Experimental results

When Au (300 K) is measured, the heat capacity is 25 J/(mol K).
Researchers measured SiO2 (300 K) and found that its heat capacity is 44 J/(mol K).
Researchers measured W (mean value, about room temperature to 100 C) and found that its heat capacity is 25 J/(mol K).
Researchers measured Pu (300 K) and found that its heat capacity is 32 J/(mol K).
When Sb (mean value from 0 C) is measured, the heat capacity is 25 J/(mol K).
Researchers measured Al2SiO5 (andalusite, 298 K) and found that its heat capacity is 123 J/(mol K).
Researchers measured Sn (298 K) and found that its heat capacity is 26 J/(mol K).
When Cr (273 to 373 K) is measured, the heat capacity is 24 J/(mol K).
When SiO2 (amorphous) is measured, the heat capacity is 46 J/(mol K).
When CrN (298.15 K) is measured, the heat capacity is 52 J/(mol K).
Researchers measured BaBr2 (298 K) and found that its heat capacity is 77 J/(mol K).
Researchers measured Re (hexagonal) and found that its heat capacity is 28 J/(mol K).
When PbBr2 (Pnma, C23, 298 K) is measured, the heat capacity is 80 J/(mol K).
Researchers measured ZrF4 (298 K) and found that its heat capacity is 103 J/(mol K).
Researchers measured P (red, triclinic, 298.15 K) and found that its heat capacity is 21 J/(mol K).
When B4NH (amorphous, film, LPCVD film, approximate composition) is measured, the heat capacity is 80 J/(mol K).
Researchers measured Fe (mean over 0-100 C, 273 to 373 K) and found that its heat capacity is 26 J/(mol K).
Researchers measured B and found that its heat capacity is 12 J/(mol K).
When CoI2 (298.15 K) is measured, the heat capacity is 76 J/(mol K).
When MnS is measured, the heat capacity is 51 J/(mol K).
When ZnO (300 K) is measured, the heat capacity is 40 J/(mol K).
When Te (trigonal) is measured, the heat capacity is 26 J/(mol K).
When ZnSe (sphalerite) is measured, the heat capacity is 49 J/(mol K).
Researchers measured AgBr (298 K) and found that its heat capacity is 52 J/(mol K).
Researchers measured Cd (P63/mmc, hexagonal close packed, 298 K) and found that its heat capacity is 26 J/(mol K).
When Nb (Im-3m, bcc) is measured, the heat capacity is 24 J/(mol K).
Researchers measured Pb (typical value, moderate temperatures) and found that its heat capacity is 26 J/(mol K).
Researchers measured Li2CO3 (298 K) and found that its heat capacity is 95 J/(mol K).
Researchers measured Ba (polycrystal, α, 298.15 K) and found that its heat capacity is 28 J/(mol K).
When S (rhombic (S I, α), 299 K) is measured, the heat capacity is 23 J/(mol K).
When Co (293 K) is measured, the heat capacity is 26 J/(mol K).
When SiO2 (amorphous, 300 K) is measured, the heat capacity is 45 J/(mol K).